formula, source, refractive index
"ZnSO4(H2O)7 (at 656 nm, orthorhombic, middle principal value)", measured, 1.4776
"As2Se3 (amorphous, at 3000 nm)", measured, 2.7897
CaF2 (at 2700 nm), measured, 1.42
"Mg3(PO4)2(H2O)22 (at 589 nm, greatest principal value)", measured, 1.469
"Ca5(PO4)3F (at 502 nm, fluorapatite, natural crystal, in the basal plane)", measured, 1.6445
"SrSO4 (at 589 nm, celestite, middle principal value, 298 K)", measured, 1.624
"PbSiO3 (at 589 nm, monoclinic, greatest principal value)", measured, 1.968
"LiInSe2 (at 10000 nm, as-grown crystal, n_X, least principal value)", measured, 2.2015
"Bi2O3 (film, at 550 nm)", measured, 2.45
"NaAlSi2O6 (at 589 nm, jadeite, single value)", measured, 1.66
"Al(UO2)3(PO4)2(OH)3 (at 589 nm, upalite, greatest principal value)", measured, 1.676
"MgSiO3 (P21/c, at 589 nm, low-clinoenstatite, middle principal value)", measured, 1.653
SiC (at 694 nm), measured, 2.68
"CaUO2(CO3)2(H2O)5 (at 589 nm, least principal value)", measured, 1.536
"AlF3 (R32, at 589 nm, D0_14 type, in the basal plane)", measured, 1.3765
"CaTiO3 (Pnma, at 589 nm, perovskite, greatest principal value)", measured, 2.34
"SiO2 (amorphous, at 589 nm, natural Libyan desert glass, nearly pure silica)", measured, 1.46
"NaAlSi3O8 (P-1, at 589 nm, albite, middle principal value)", measured, 1.5329
"ZnO (film, at 550 nm, substrate at 303 K)", measured, 2.1
"NH4HF2 (at 589.6 nm, solid, single value for anisotropic crystal)", measured, 1.39
LiIO3 (in the basal plane), measured, 1.85
"ZnCO3 (R-3c, at 535 nm, smithsonite, along c)", measured, 1.624
"ZrO2 (film, at 550 nm, ion-beam-assisted deposition, unheated substrate)", measured, 2.18
"Cs2SO4 (at 434 nm, middle principal value)", measured, 1.5756